The band gap is 3.09 eV in K2BaSnS4, against 3.02 eV in CsGaSnS4. Sn2SbSe2I3 is a semiconductor. Its band gap is 1.22 eV. LaRuSn3 has a band gap of 0 eV. It is a metal.